Measured properties

| composition | electron mass [m_e], experimental |
|---|---|
| Ge (density-of-states (averaged over bands)) | 0.55 |
| GaP (X minimum, transverse) | 0.25 |
| PbSe (fcc, transverse) | 0.041 |
| RbI (polaron mass, low temperature) | 0.72 |